Some typical values of the bandgap are 2.99 eV for copper monobromide and 3.1 eV for LaOCuS.